Values from experiment

By experiment, one obtains for SrWO4 (I41/a, scheelite, along a) a thermal conductivity of 3.1 W/(m K). Measurements on Cu (373 K) yield a thermal conductivity of 390 W/(m K).